Experimental results

- Nb (deuterium, dilute, for D): diffusion prefactor D0 (experimental) 0.00052 cm²/s